{"formula": "(NH4)2Cd(SO4)2(H2O)6 (H4_4 ((NH4)2Mg(SO4)2(H2O)6 type))", "source": "measured", "unit cell": "a = 9.35 Å, b = 12.71 Å, c = 6.27 Å"}
{"formula": "Cu5Gd (F-43m, AuBe5 type)", "source": "measured", "unit cell": "a = 7.06 Å"}
{"formula": "ThSb2 (P4/nmm, C38)", "source": "measured", "unit cell": "a = 4.34 Å, c = 9.15 Å"}
{"formula": "In2S3 (β, H1_1, form above 300 C)", "source": "measured", "unit cell": "a = 10.76 Å"}
{"formula": "NiP2 (monoclinic, NiP2 type, annealed at 700 C, with Ni5P4)", "source": "measured", "unit cell": "b = 5.617 Å"}
{"formula": "SrBi2(Ta0.95W0.05)2O9 (ceramic, layered perovskite)", "source": "measured", "unit cell": "a = 5.527 Å, b = 5.52 Å, c = 25.058 Å"}
{"formula": "NaMn2Zr(PO4)3 (orthorhombic, hydrothermally grown)", "source": "measured", "unit cell": "a = 9.29 Å, b = 7.17 Å, c = 6.05 Å"}
{"formula": "Nb2O5 (N, 298 K)", "source": "measured", "unit cell": "a = 28.51 Å, b = 3.83 Å, c = 17.48 Å"}